{"formula": "BeAl2O4 (298 K)", "source": "experimental", "formation enthalpy [kJ/mol]": -2291.2}